Laboratory data

- Zr (mean over range, 273 to 373 K): heat capacity (experimental) 25.2 J/(mol K)
- Cu0.58Ni0.42 (293 K): heat capacity (experimental) 25.2 J/(mol K)
- Ir (mean over 0-100 °C, 273 to 373 K): heat capacity (experimental) 25 J/(mol K)
- NaBr (298 K): heat capacity (experimental) 52.3 J/(mol K)
- K2SO4 (298 K): heat capacity (experimental) 130.46 J/(mol K)
- Fe4.60Ni4.54S8 (pentlandite, 298 K): heat capacity (experimental) 442.7 J/(mol K)
- ZnFe2O4 (301.82 K): heat capacity (experimental) 143.6 J/(mol K)
- Zn (specific heat relative to water = 1, historical 1819 measurement): heat capacity (experimental) 25.4 J/(mol K)
- LiF (293 K): heat capacity (experimental) 41.92 J/(mol K)
- ZrO2 (tabulated as constant-volume specific heat, 300 K): heat capacity (experimental) 56.1 J/(mol K)
- Mo3Si (298 K): heat capacity (experimental) 93.1 J/(mol K)
- NbO2 (298 K): heat capacity (experimental) 57.53 J/(mol K)
- CrF3 (R-3c, 298 K): heat capacity (experimental) 78.74 J/(mol K)
- UO2 (298 K): heat capacity (experimental) 63.76 J/(mol K)
- S (α-S, 298 K): heat capacity (experimental) 22.7 J/(mol K)
- KI: heat capacity (experimental) 52.98 J/(mol K)